## KNbO3 (at 1064 nm, d31, relative to quartz d11 = 0.3 pm/V)
Measured results
second-harmonic coefficient: 11.3 pm/V

## AgI (at 1318 nm, hexagonal, d33)
Measured results
second-harmonic coefficient: -16.8 pm/V

## LiNbO3 (d33)
Measured results
second-harmonic coefficient: -25.2 pm/V

## KNbO3 (at 1064 nm, d24, relative to quartz d11)
Measured results
second-harmonic coefficient: 12.8 pm/V

## LiNbO3 (at 1313 nm, d31, absolute value, doped 5 mol% MgO)
Measured results
second-harmonic coefficient: 3.4 pm/V

## KB5O8(H2O)4 (orthorhombic, d32, at 0.5 um)
Measured results
second-harmonic coefficient: 0.003 pm/V

## Te (at 10600 nm, trigonal, d11)
Measured results
second-harmonic coefficient: 649.45 pm/V

## MgBaF4 (at 1064 nm, orthorhombic, d32)
Measured results
second-harmonic coefficient: 0.037 pm/V

## LiGaSe2 (at 2300 nm, d24)
Measured results
second-harmonic coefficient: 7.7 pm/V

## Ag3SbS3 (at 10600 nm, pyrargyrite, d22)
Measured results
second-harmonic coefficient: 8.2 pm/V

## Ag3AsS3 (at 1152 nm, proustite, d31, relative to LiNbO3 d31)
Measured results
second-harmonic coefficient: 12 pm/V

## AgGaS2 (at 1060 nm, d36)
Measured results
second-harmonic coefficient: 19 pm/V

## GaP (at 852 nm, d36)
Measured results
second-harmonic coefficient: 159 pm/V

## Gd2(MoO4)3 (d32)
Measured results
second-harmonic coefficient: 2.3 pm/V

## KNbO3 (at 1064 nm, d32, mm2 phase)
Measured results
second-harmonic coefficient: 11.34 pm/V

## ZnS (P63mc, at 852 nm, α, d31)
Measured results
second-harmonic coefficient: 8.1 pm/V

## RbTiOAsO4 (at 1064 nm, d32, measured relative to KDP d36)
Measured results
second-harmonic coefficient: 4.6 pm/V

## KNbO3 (at 1064 nm, orthorhombic, d32)
Measured results
second-harmonic coefficient: 11.34 pm/V

## BaTiO3 (tetragonal (4mm), d31, fundamental 1064 nm where available)
Measured results
second-harmonic coefficient: -14.4 pm/V

## LiNbO3 (d22)
Measured results
second-harmonic coefficient: 2.45 pm/V

## CuBr (at 1064 nm, d14)
Measured results
second-harmonic coefficient: -6.5 pm/V

## Ba2NaNb5O15 (at 1064.2 nm, d32, point group mm2)
Measured results
second-harmonic coefficient: -12.8 pm/V

## BaTiO3 (at 1064 nm, tetragonal, class 4mm, d31)
Measured results
second-harmonic coefficient: 15.7 pm/V

## LiTaO3 (R3c, at 1060 nm, d31, congruent composition)
Measured results
second-harmonic coefficient: 0.9 pm/V

## SbNbO4 (at 1058 nm, d32)
Measured results
second-harmonic coefficient: 4.72 pm/V

## RbH2AsO4 (at 694 nm, d36)
Measured results
second-harmonic coefficient: 0.44 pm/V

## LiNbO3 (at 1064 nm, d33)
Measured results
second-harmonic coefficient: -27.2 pm/V

## K2La(NO3)5(H2O)2 (d32)
Measured results
second-harmonic coefficient: -1.1 pm/V

## ZnGeP2 (at 5295.5 nm, d36, measured relative to AgGaSe2)
Measured results
second-harmonic coefficient: 70 pm/V

## BaTiO3 (d15)
Measured results
second-harmonic coefficient: 17.35 pm/V

## Ba2NaNb5O15 (d33)
Measured results
second-harmonic coefficient: -20 pm/V

## KTiOAsO4 (d31)
Measured results
second-harmonic coefficient: 2.8 pm/V